Laboratory data

compound, source, Seebeck coefficient [μV/K]
NbC0.85, measured, -4
Co3Si, measured, -10
Au (273 K), measured, 1.7
"Ge0.84Mn0.1Sb0.06Te (9.1e+20 carriers per cm³, p-type, nominal composition, 298 K)", measured, 110
"Sb2Te3 (film, 2.4e+19 carriers per cm³, p-type, 61.4% Te, deposited at 150 C)", measured, 140
HfN (298 K), measured, -3
Gd (300 K), measured, -1.6
"Zn (in the basal plane, 273 K)", measured, 2.2
"PrB6 (Pm-3m, CaB6 type)", measured, -0.6
Mo2.5Ru0.5Sb7 (298 K), measured, 33
"Ag0.03Sn0.97Se (polycrystal, 9e+18 carriers per cm³, p-type, perpendicular to pressing direction, sample density 5.56 g/cm3, 850 K)", measured, 266
NaCu4S4 (p-type metal), measured, 3
"CoSb3 (1.3e+19 carriers per cm³, skutterudite, Ni-doped, n-type, 298 K)", measured, -220
Ti6O (800 K), measured, -8.2
Tl (100 K), measured, 0.6
"In0.14Ga0.86N (film, 5e+18 carriers per cm³, n-type, in the basal plane, 300 K)", measured, -215